Q: What longitudinal speed of sound has been measured for NaCl (halite)?
A: 4.78 km/s.

Q: What longitudinal speed of sound has been measured for Mg2SiO4 (forsterite, along [011])?
A: 8.125 km/s.

Q: What longitudinal speed of sound has been measured for Fe2GeO4 (Fd-3m, polycrystal, spinel, sample density 5.46 g/cm3)?
A: 7.14 km/s.

Task: give the experimental result for BeO (P63mc, wurtzite, Hill average of single-crystal elastic constants, 298 K).
Answer: longitudinal speed of sound 12.391 km/s

Q: What longitudinal speed of sound has been measured for TlInSe2 (tetragonal, along c, 293 K)?
A: 2.48 km/s.

Q: What longitudinal speed of sound has been measured for SiC (ceramic, pressureless sintered Enhanced Hexoloy, residual porosity, density 3.156 g/cm3)?
A: 12.13 km/s.

Q: What longitudinal speed of sound has been measured for Cr (isotropic)?
A: 6.65 km/s.

Q: What longitudinal speed of sound has been measured for Mn1.62Fe1.38Al2Si3O12 (Ia-3d, garnet, along [001])?
A: 8.521 km/s.

Q: What longitudinal speed of sound has been measured for RbC8 (stage 1, along c)?
A: 4.35 km/s.

Task: give the experimental result for NaCl (Fm-3m, rock salt, Hill average of measured single-crystal constants, 297 K).
Answer: longitudinal speed of sound 4.528 km/s

Q: What longitudinal speed of sound has been measured for Fe0.92O (298 K)?
A: 6.54 km/s.

Task: give the experimental result for Mg2SiO4 (spinel, isotropic average from elastic moduli, 298 K).
Answer: longitudinal speed of sound 9.81 km/s

Q: What longitudinal speed of sound has been measured for SiC (ceramic, hot-pressed, 99.3% SiC, 3.221 g/cm3)?
A: 12.22 km/s.

Q: What longitudinal speed of sound has been measured for Fe2SiO4 (Pnma, fayalite, isotropic Hashin-Shtrikman average from measured single-crystal stiffnesses, 298 K)?
A: 6.77 km/s.

Q: What longitudinal speed of sound has been measured for KCl (along [111], 298 K)?
A: 3.61 km/s.

Task: give the experimental result for CaO (Fm-3m, rock salt, Hill average of single-crystal constants, 298 K).
Answer: longitudinal speed of sound 8.211 km/s